Experimental results

In the laboratory, GaAs (density-of-states) shows an electron mass of 0.068 m_e. According to lab measurements, Si (mean of anisotropic masses, single valley) has an electron mass of 0.33 m_e. According to lab measurements, Ge (Fd-3m, diamond, density-of-states average) has an electron mass of 0.56 m_e. According to lab measurements, Pb0.99Ge0.01Te (film, rhombohedral, cyclotron mass, oblique L valleys, B parallel c, spin up-up transition, n-type, 2 K) has an electron mass of 0.061 m_e. According to lab measurements, CuInTe2 (density-of-states, n-type) has an electron mass of 0.155 m_e. In the laboratory, Ge (transverse) shows an electron mass of 0.08152 m_e. In the laboratory, SiC (P63mc, 4H, along c) shows an electron mass of 0.32 m_e. In the laboratory, SiC (α, weighted average over directions) shows an electron mass of 0.62 m_e.